Values from experiment

[experimental] ZnO (film, 5.6e+19 carriers per cm³, Ga-doped 6.8 at%, epitaxial, 90 nm thick, Hall, 4.2 K): electron mobility = 18 cm²/(V s)